When PuSe (Fm-3m, NaCl type) is measured, the unit cell is a = 5.77 Å. Researchers measured ZrB2 (P6/mmm, C32) and found that its unit cell is a = 3.18 Å, c = 3.54 Å. When Na2VB3P2O12(OH)(H2O)2.92 (cubic) is measured, the unit cell is a = 20.101 Å. When CsCeSiSe4 (orthorhombic) is measured, the unit cell is a = 6.676 Å, b = 7.053 Å, c = 18.41 Å. Researchers measured K2Pb(PO3)4 (I-4, tetragonal) and found that its unit cell is a = 7.435 Å, c = 10.28 Å. Researchers measured W (293 K) and found that its unit cell is a = 3.158 Å. When FeTe2 (marcasite) is measured, the unit cell is a = 5.266 Å, b = 6.268 Å, c = 3.874 Å. Researchers measured BaMnO3 (P63mc, α, BaNiO3 type) and found that its unit cell is a = 5.672 Å. When Sr2ZnSn2OS6 (tetragonal) is measured, the unit cell is a = 9.664 Å, c = 6.33 Å. Researchers measured V2O5 (Pmmn setting) and found that its unit cell is a = 11.519 Å, b = 3.564 Å, c = 4.373 Å. When Cs0.65Pb3.65Bi11.35Se21 (monoclinic) is measured, the unit cell is a = 32.172 Å, b = 4.159 Å, c = 17.499 Å. When SrZn5 (orthorhombic) is measured, the unit cell is a = 13.147 Å, b = 5.312 Å, c = 6.707 Å. When PbTa3S6 (hexagonal Pb1/3TaS2 intercalate) is measured, the unit cell is a = 5.75 Å, c = 14.84 Å. When Ti0.022Au0.978 (Fm-3m, fcc) is measured, the unit cell is a = 4.076 Å. Researchers measured Ni3GeTe2 (hexagonal) and found that its unit cell is a = 3.911 Å, c = 16.02 Å. When HfNi2Sn (Fm-3m, powder, AlCu2Mn type) is measured, the unit cell is a = 6.237 Å. Researchers measured Cu2Sb3U3 (P63/mmc, powder) and found that its unit cell is a = 4.393 Å. When Co(H2O)6SiF6 (S6_1) is measured, the unit cell is a = 9.33 Å, c = 9.72 Å. Researchers measured Cs0.601Mg2.398Li0.602Si4O10F2 (hectorite, Cs-saturated) and found that its unit cell is a = 5.24 Å, b = 9.094 Å, c = 10.797 Å. When Rb3Cu2Cl7 is measured, the unit cell is a = 24.843 Å, b = 7.216 Å, c = 7.216 Å. Researchers measured Al4SiO8 (mullite, approximate, quenched from high-alumina melt) and found that its unit cell is a = 7.6 Å, b = 7.7 Å, c = 2.9 Å. When SiO2 (stishovite, 298 K) is measured, the unit cell is a = 4.18 Å, c = 2.65 Å. Researchers measured Ca5Si6O16(OH)2(H2O)7 (14 Å tobermorite, plombièrite-2M (MDO2), c-unique monoclinic cell, gamma 123.25 deg) and found that its unit cell is a = 6.735 Å, b = 7.425 Å, c = 27.987 Å. When Sm4Ge3S12 (hexagonal axes, rhombohedral) is measured, the unit cell is a = 19.19 Å, c = 7.95 Å. Researchers measured Cs2NaScBr6 (Fm-3m, elpasolite (cubic K2NaAlF6 type)) and found that its unit cell is a = 11.07 Å. When Ti2(PO4)2O(H2O) is measured, the unit cell is a = 7.373 Å, b = 7.04 Å, c = 7.661 Å. Researchers measured SiO2 (α-tridymite, orthorhombic) and found that its unit cell is a = 9.88 Å, b = 17.1 Å, c = 16.3 Å. Researchers measured Y0.95Tb0.05Ta0.4Nb0.6O4 (powder, M monoclinic (fergusonite)) and found that its unit cell is a = 7.656 Å, b = 10.942 Å, c = 5.317 Å. When La2Ba2Cu2Sn2O11 (quadruple perovskite) is measured, the unit cell is a = 3.987 Å. When GaN (hexagonal) is measured, the unit cell is a = 3.19 Å, c = 5.18 Å. When Mg5Ga2 (body-centered orthorhombic) is measured, the unit cell is a = 13.72 Å, b = 7.02 Å, c = 6.02 Å. Researchers measured N2H4(H2O) (solid, trigonal) and found that its unit cell is a = 4.873 Å, c = 10.94 Å.